formula	optical gap (measured) [eV]
CdGa2S4 (interpreted as direct; reports disagree, absorption, 298 K)	3.44
Ga2S3 (α, 77 K)	3.42
CuGaSe2 (film)	1.65
CrOOH (film, n-type inner layer of passive film on Cr, pH 8.5 buffer, photocurrent spectroscopy)	3.0
ZnO	3.2
Cd0.96Zn0.04Te (film, polycrystalline, vacuum evaporated on glass, optical transmittance, 298 K)	1.52
Sb2S3 (film, direct, polycrystalline film, optical absorption)	1.7
La0.8Ca0.2Cr0.87Co0.1Cu0.03O3 (direct, UV-vis absorption)	1.93
CdS (film, direct, chemical bath deposited on carbon nanotube/polysulfone substrate, average of samples, UV-Vis absorbance, 298 K)	2.33
Si (amorphous, film, CVD at 600 C in H2, Tauc plot)	1.43
NaNbO3 (powder, UV-vis absorption edge extrapolation)	3.15
CdS (approximate value, optical absorption edge)	2.4
ZnO (film, Tauc plot)	3.54
In0.36Ga0.64N (P63mc, film, wurtzite, linear absorption edge intercept, grown at 940 C, composition from XRD, optical absorption)	2.3
ZnO (film, deposited at 100 C, annealed at 800 C, spectroscopic ellipsometry)	3.22
SnO2 (absorption edge extrapolation)	3.7
CuGaSe2 (film, stoichiometric, vacuum evaporated)	1.66
Bi2O3 (P21/c, powder, monoclinic, direct, UV-Vis diffuse reflectance)	2.6
EuO (just above the Curie temperature, 4f to 5d t2g edge, optical absorption edge)	1.17
Bi2S3 (powder, direct, nanosheet powder, diffuse reflectance)	1.24
ZnO (P63mc, film, wurtzite, sol-gel, solution 1, preheated 300 C, annealed 700 C, optical transmittance)	3.29
Ba2TbBi0.5Sb0.5O6 (powder, direct transition assumed, diffuse reflectance)	2.45
As1.3Sb0.7S3 (amorphous, bulk chalcogenide glass, optical absorption)	2.1
CdTe (film, cubic, GCT post-growth treated, undoped, optical absorption, 298 K)	1.46
Ge2Sb2Te5 (film, crystalline state, degenerate p-type)	0.5
ZnO (film, Al-doped (2% Al2O3 target), sputtered at 100 C, optical transmittance)	3.03
WO3 (amorphous, film, electrodeposited at -0.6 V for 200 s, direct-allowed Tauc exponent, UV-Vis Tauc plot)	3.46
SnO2 (film, undoped, CVD on quartz at 500 °C)	4.03
H2 (solid, solid hydrogen, absorption edge, approximate)	11.1
MoO3 (E parallel to c, optical absorption, along c, 298 K)	2.8
Cu2O (powder, spherical particles, poorly crystalline, p-type, optical absorption)	1.88
LiNbO3 (amorphous, film, laser-deposited in 0.06 mbar oxygen, target melt Li/Nb 1.1, optical absorption, 298 K)	3.58